- Co: heat of fusion (lab-measured) 15.48 kJ/mol
- NaCl (Fm-3m, NaCl structure): heat of fusion (lab-measured) 28.8 kJ/mol
- Hg (solid): heat of fusion (lab-measured) 2.2 kJ/mol
- BaP2O6: heat of fusion (lab-measured) 57.41 kJ/mol
- K2B4O7: heat of fusion (lab-measured) 104 kJ/mol
- Li3AlF6 (epsilon): heat of fusion (lab-measured) 86.19 kJ/mol
- Ag: heat of fusion (lab-measured) 11.3 kJ/mol
- MnBr2: heat of fusion (lab-measured) 33 kJ/mol